{"formula": "NdRhIn5 (tetragonal)", "source": "measured", "Néel temperature [K]": 11}
{"formula": "Pr2NiB10 (Pbam)", "source": "measured", "Néel temperature [K]": 8}
{"formula": "Pr2CuO4 (tetragonal)", "source": "measured", "Néel temperature [K]": 284}
{"formula": "LaMnO3 (distorted perovskite)", "source": "measured", "Néel temperature [K]": 140}
{"formula": "ErFeO3 (Fe sublattice ordering)", "source": "measured", "Néel temperature [K]": 640}
{"formula": "MnO (rocksalt)", "source": "measured", "Néel temperature [K]": 116}
{"formula": "Pt2MnAl (L21, some L10 also present)", "source": "measured", "Néel temperature [K]": 190}
{"formula": "Fe0.55Mg0.45Cl2", "source": "measured", "Néel temperature [K]": 7.5}